Values from experiment

| compound | diffusion prefactor D0 [cm²/s], measured |
|---|---|
| Be (for H) | 6.7e-05 |
| Ti (α, for U, 1020 to 1124 K) | 4.1e-07 |
| Mg2SiO4 (olivine, for Ni, 1523 to 1723 K) | 220 |
| ZnSiP2 (I-42d, for Ga, 1000 to 1200 K) | 200 |
| Cr0.0947Fe0.9053 (polycrystal, fcc, for Ni) | 0.12 |
| Fe (bcc, for H) | 0.001 |
| PbS (S excess 1e18 per cm3, for S, 773 to 1023 K) | 1.9e-06 |
| Ag (for Zn, 916 to 1198 K) | 0.53 |
| U0.995Nb0.005 (chemical interdiffusion, for Nb, 1073 to 1269 K) | 3.4e-06 |
| Li (Im-3m, bcc, for Cu, 323 to 454 K) | 0.47 |
| Ge (trace concentration, for Sb) | 0.71 |
| CaMgSi2O6 (diopside, QFM oxygen buffer, for Nd, in the basal plane) | 11.2 |
| Sn (dilute Au, for Au, in the basal plane, 398 to 505 K) | 0.16 |
| Mg2SiO4 (forsterite, for Fe) | 4.17e-06 |
| Fe (Fm-3m, γ, interstitial mechanism, for C) | 0.23 |
| Cr (for Pt, 1354 to 1481 K) | 0.65 |